Measured properties

| compound | unit cell, measured |
|---|---|
| Mg2(UO2)(CO3)3(H2O)18 (bayleyite, synthetic) | a = 26.56 Å, b = 15.25 Å, c = 6.505 Å |
| Mg3P2 (Ia-3, D5_3 (bixbyite type)) | a = 12.04 Å |
| BeNi (Pm-3m, CsCl type) | a = 2.6 Å |
| DyAl (DyAl type, oP16) | a = 5.822 Å, b = 11.369 Å, c = 5.604 Å |
| TiSe2 (octahedral coordination) | a = 3.54 Å, c = 6.008 Å |
| Li2CdGeSe4 (orthorhombic) | a = 14.144 Å, b = 8.305 Å, c = 6.681 Å |
| Te (P3121, A8 (Se type)) | a = 4.45 Å, c = 5.92 Å |
| ZnSiAs2 (I-42d, chalcopyrite, 298 K) | a = 5.606 Å, c = 10.886 Å |